By experiment, one obtains for MgF2 (tetragonal, along a, 300 K) a thermal conductivity of 30 W/(m K). Measurements on As2S3 (amorphous, 300 K) yield a thermal conductivity of 0.17 W/(m K). Measurements on ZrSiO4 (ceramic, zircon, 373 K) yield a thermal conductivity of 5.8 W/(m K). Measurements on Zn4Sb3 (β, approximate, p-type, 298 K) yield a thermal conductivity of 1 W/(m K). Measurements on W (293 K) yield a thermal conductivity of 159.1 W/(m K). By experiment, one obtains for NaCl (halite, 373 K) a thermal conductivity of 4.2 W/(m K). By experiment, one obtains for BeAl2O4 (Pnma, chrysoberyl, Cr-doped (alexandrite), 295 K) a thermal conductivity of 20 W/(m K). By experiment, one obtains for Al2O3 (R-3c, α) a thermal conductivity of 30.1 W/(m K). By experiment, one obtains for SiC (298 K) a thermal conductivity of 168 W/(m K). Measurements on Cd (373 K) yield a thermal conductivity of 95.26 W/(m K). Measurements on Al2O3 (packaging material, density 3.70 g/cm3) yield a thermal conductivity of 21 W/(m K). Measurements on Cu (173 K) yield a thermal conductivity of 407 W/(m K). By experiment, one obtains for Bi2Te2Se (conductivity 0.85e4 S/m) a thermal conductivity of 1.56 W/(m K). By experiment, one obtains for CaCO3 (R-3c, calcite, in the basal plane, 195 K) a thermal conductivity of 5.73 W/(m K). Measurements on U (polycrystal, 800 K) yield a thermal conductivity of 38.8 W/(m K). By experiment, one obtains for TiS2 (along c) a thermal conductivity of 4.2 W/(m K). By experiment, one obtains for TiS2 (polycrystal, lattice part, in-plane direction of sintered sample, in the basal plane, 800 K) a thermal conductivity of 1.71 W/(m K). By experiment, one obtains for U0.8Pu0.2O2 (298 K) a thermal conductivity of 7.82 W/(m K). By experiment, one obtains for C (graphite, pyrolytic graphite, in the basal plane, 250 K) a thermal conductivity of 2450 W/(m K). By experiment, one obtains for Zn (moderate temperatures, up to 400 F) a thermal conductivity of 116 W/(m K). Measurements on BeO (ceramic, 99.5% BeO, 2.85 g/cm3, 298 K) yield a thermal conductivity of 251 W/(m K). Measurements on Si (from fitted correlation, 250 K) yield a thermal conductivity of 184.82 W/(m K). By experiment, one obtains for Al2O3 (R-3c, sapphire, listed for 500 C comparison) a thermal conductivity of 10.9 W/(m K). By experiment, one obtains for BeO (ceramic, 99.5% BeO, dense, 298 K) a thermal conductivity of 230 W/(m K).